Laboratory data

Q: What heat of fusion has been measured for LiBr?
A: 17.66 kJ/mol.

Q: What heat of fusion has been measured for H2O (ice)?
A: 6.017 kJ/mol.